Values from experiment

| composition | unit cell, lab-measured |
|---|---|
| Fe7S8 (monoclinic pyrrhotite) | a = 11.93 Å, b = 6.88 Å, c = 12.92 Å |